Measured properties

Ce2PtSi3 (AlB2-derived hexagonal) by measurement -> magnetic order ferromagnetic
HoRh4B4 (tetragonal, moments parallel to c) by measurement -> magnetic order ferromagnetic